Experiments find that Sm0.5Li0.29Na0.21TiO3 (perovskite, at 10 GHz) has a static permittivity of 80.
Experiment gives PbTiO3 (tetragonal, clamped, along a) a static permittivity of 102.
Experiments find that CaLa4Ti5O17 (ceramic, at 3.7 GHz) has a static permittivity of 54.
Experiments find that Pb(Ti0.46Zr0.54)O3 (ceramic, rhombohedral perovskite, clamped, parallel to poling axis) has a static permittivity of 260.